VSe (P63/mmc, α) by measurement -> magnetic order antiferromagnetic
LuFe2O4 (R-3m) by measurement -> magnetic order ferrimagnetic
Li2CuO2 (powder) by measurement -> magnetic order antiferromagnetic
CeCd2 (CeCd2 type) by measurement -> magnetic order antiferromagnetic